Reported measurements

## Al (for Si, 617 to 904 K)
Measured results
activation energy of diffusion: 123.9 kJ/mol

## Al (for Ag, 723 to 905 K)
Measured results
activation energy of diffusion: 116.8 kJ/mol

## Cu (interdiffusion, dilute limit, for Pt, 1023 to 1348 K)
Measured results
activation energy of diffusion: 233.2 kJ/mol

## Fe (Fm-3m, γ, self-diffusion, for Fe)
Measured results
activation energy of diffusion: 288 kJ/mol

## Ni0.698Co0.302 (60Co tracer, for Co, 853 to 1253 K)
Measured results
activation energy of diffusion: 258.7 kJ/mol

## Ag0.987Pb0.013 (polycrystal, for Ag, 973 to 1073 K)
Measured results
activation energy of diffusion: 182.1 kJ/mol

## Th (Im-3m, β, bcc (A2), for Th)
Measured results
activation energy of diffusion: 230 kJ/mol

## Fe0.96Ti0.04 (polycrystal, for Fe, 1273 to 1673 K)
Measured results
activation energy of diffusion: 204.7 kJ/mol

## Pu (polycrystal, δ, for Pu, 594 to 715 K)
Measured results
activation energy of diffusion: 126.4 kJ/mol

## Fe (α, for Fe)
Measured results
activation energy of diffusion: 280 kJ/mol

## Sn (for Ag, along [001], 400 to 510 K)
Measured results
activation energy of diffusion: 51.5 kJ/mol

## Fe0.1Ni0.9 (polycrystal, chemical interdiffusion coefficient, for Ni, 1193 to 1573 K)
Measured results
activation energy of diffusion: 277.1 kJ/mol

## NiO (self-diffusion, approximate consensus of several studies, for Ni)
Measured results
activation energy of diffusion: 209.34 kJ/mol

## Co (paramagnetic Q; ferromagnetic Q(1+0.109s^2), for C, 976 to 1673 K)
Measured results
activation energy of diffusion: 140 kJ/mol

## Fe (Im-3m, α, for Cr)
Measured results
activation energy of diffusion: 247 kJ/mol

## Cr (for Pt, 1354 to 1481 K)
Measured results
activation energy of diffusion: 279.3 kJ/mol